Reported measurements

TaC (Fm-3m, NaCl type) by measurement -> superconducting temperature 10 K